[measured] Be (293 to 473 K): linear thermal expansion coefficient = 13.5 10⁻⁶/K
[measured] Pd (1073 K): linear thermal expansion coefficient = 12.3 10⁻⁶/K
[measured] CaCO3 (aragonite, along c, 273 to 373 K): linear thermal expansion coefficient = 33 10⁻⁶/K
[measured] Al2O3 (ceramic, 673 K): linear thermal expansion coefficient = 7 10⁻⁶/K
[measured] W (1273 K): linear thermal expansion coefficient = 5.17 10⁻⁶/K
[measured] Al2O3 (sapphire, in the basal plane, 300 K): linear thermal expansion coefficient = 4.4 10⁻⁶/K
[measured] Al (typical value): linear thermal expansion coefficient = 24 10⁻⁶/K
[measured] Ba3MgTa2O9 (ceramic, approximate): linear thermal expansion coefficient = 9 10⁻⁶/K
[measured] Se (amorphous, 300 K): linear thermal expansion coefficient = 53.9 10⁻⁶/K
[measured] Al2O3 (ceramic, hot pressed, essentially pure, typical tool material, 294 to 473 K): linear thermal expansion coefficient = 7.2 10⁻⁶/K
[measured] Al2O3 (trigonal, in the basal plane, 298 K): linear thermal expansion coefficient = 5.4 10⁻⁶/K
[measured] ZrW2O8 (α, bulk material): linear thermal expansion coefficient = -8.9 10⁻⁶/K
[measured] La0.9Sr0.1Ga0.8Ni0.2O3 (perovskite, may include dilation from oxygen loss, 1073 to 1223 K): linear thermal expansion coefficient = 24.2 10⁻⁶/K
[measured] Ta (1873 K): linear thermal expansion coefficient = 8.59 10⁻⁶/K
[measured] PbTh(VO4)2 (β, zircon type, tetragonal, along a, 873 K): linear thermal expansion coefficient = 6.1 10⁻⁶/K
[measured] Nb2O5 (H, along c, 273 to 1273 K): linear thermal expansion coefficient = 5.8856 10⁻⁶/K
[measured] ZnS (polycrystal, CVD material): linear thermal expansion coefficient = 7.4 10⁻⁶/K
[measured] SiO2 (quartz, in the basal plane, 73 K): linear thermal expansion coefficient = 5.6 10⁻⁶/K
[measured] Am (dhcp, along c): linear thermal expansion coefficient = 6.2 10⁻⁶/K
[measured] PbS (Fm-3m, galena, 313 K): linear thermal expansion coefficient = 20.14 10⁻⁶/K
[measured] Zr (in the basal plane, 293 K): linear thermal expansion coefficient = 5.64 10⁻⁶/K
[measured] Mg (P63/mmc, polycrystal, hcp, 73 K): linear thermal expansion coefficient = 11 10⁻⁶/K
[measured] Ge (550 K): linear thermal expansion coefficient = 6 10⁻⁶/K
[measured] CaO (ceramic, mean up to the stated temperature): linear thermal expansion coefficient = 11.8 10⁻⁶/K
[measured] Ni (fcc, 773 K): linear thermal expansion coefficient = 15.2 10⁻⁶/K
[measured] U0.8Pu0.2O2 (300 K): linear thermal expansion coefficient = 9.1 10⁻⁶/K
[measured] AgGa0.58In0.42Se2 (along c, 298 to 633 K): linear thermal expansion coefficient = -12.1 10⁻⁶/K
[measured] ZnS (polycrystal, CVD, standard grade, 173 K): linear thermal expansion coefficient = 4.6 10⁻⁶/K
[measured] MnSe (sharp maximum near phase transition, 150 K): linear thermal expansion coefficient = 30 10⁻⁶/K
[measured] Al2O3 (ceramic, sintered insulator ceramic, Al2O3 as main component): linear thermal expansion coefficient = 7 10⁻⁶/K
[measured] BN (hexagonal, graphite-like, along c, 293 K): linear thermal expansion coefficient = 38 10⁻⁶/K
[measured] LiNbO3 (trigonal, in the basal plane): linear thermal expansion coefficient = 16.7 10⁻⁶/K